Y2Rh3Sn5 has a gap of 0 eV. It is a metal. The conduction band of lanthanum rhodate (LaRhO3) lies about 1.6 eV above its valence band.